Values from experiment

| compound | activation energy of diffusion [kJ/mol], experimental |
|---|---|
| Ni0.947W0.053 (polycrystal, for Ni, 1369 to 1668 K) | 338 |
| Ti (α, chemical diffusion, for N, 1173 to 1843 K) | 190 |
| Ti (α, N composition range varies with temperature, for N, 1623 to 1973 K) | 239 |
| ZrO2 (for O, 773 to 1173 K) | 234 |
| Fe (γ, for Fe) | 270 |
| Ca5(PO4)3F (fluorapatite, 3He, synthetic, proton-bombarded, for He) | 132 |
| Ag3Sn (polycrystal, for Ag, 473 to 673 K) | 94 |
| Ge (representative literature value, for Ge) | 287 |
| Cu9Al4 (film, γ2, from interdiffusion in Cu-Al thin-film double layers, for Al, 433 to 523 K) | 116 |
| Tl (P63/mmc, hcp, self-diffusion, for Tl, along c) | 96 |
| Ni (below Curie temperature, for H) | 39 |
| Sn (for Hg, along c) | 106 |
| NiSb (polycrystal, γ, for Ni, 860 to 1373 K) | 161 |
| LiNbO3 (into X-cut crystal, for Tm, along a, 1273 to 1373 K) | 266 |
| Mg1.72Fe0.28SiO4 (olivine, Fe-Mg interdiffusion, extrinsic, for Mg, 1250 to 1570 K) | 226 |
| Pu (γ, for Pu, 484 to 564 K) | 118 |
| Fe0.9087Cr0.0913 (polycrystal, α, paramagnetic, for Fe, 1050 to 1098 K) | 219 |
| Be (for Cu, in the basal plane, 693 to 1273 K) | 193 |
| Tl (α, for Tl, in the basal plane, 420 to 560 K) | 94 |
| KAlSi3O8 (sanidine, average of several, for He) | 94 |
| Ti (high-energy term of two listed, for Cr, 1223 to 1873 K) | 255 |
| Ta (for N, 1073 to 1573 K) | 171 |
| Pt (dilute, for Pt) | 276 |
| Cu (fcc, first term of two-exponential fit, for Cu, 1010 to 1352 K) | 198 |